Experimental results

By experiment, one obtains for TiS2 (CdI2 type, 298 K) a standard entropy of 78 J/(mol K).